Reported measurements

In the laboratory, Fe0.8W0.2O0.6F2.4 (powder, annealed 45 h at 600 C, disordered) shows a Néel temperature of 283 K.
In the laboratory, Ca2FeAlO5 shows a Néel temperature of 333 K.
According to lab measurements, GdMnO3 (orthorhombic, Mn moments, incommensurate order, for Mn) has a Néel temperature of 43 K.
In the laboratory, LiCr0.3Fe0.7O2 (approximate) shows a Néel temperature of 40 K.
In the laboratory, NaCuMoO4(OH) (powder, zero field, broader transition) shows a Néel temperature of 0.59 K.
In the laboratory, LaMnO3 (perovskite, approximate, A-type order) shows a Néel temperature of 140 K.
In the laboratory, Sr2FeO4 (I4/mmm, K2NiF4 type) shows a Néel temperature of 60 K.
In the laboratory, NdNiO3 shows a Néel temperature of 195 K.
In the laboratory, RbMnF3 (cubic crystal structure) shows a Néel temperature of 83 K.
In the laboratory, HoRu2Si2 shows a Néel temperature of 19 K.
According to lab measurements, Sm (hexagonal sites; cubic sites order at 14 K) has a Néel temperature of 106 K.
According to lab measurements, Mn2Hg5 (P4/mbm, tetragonal) has a Néel temperature of 342 K.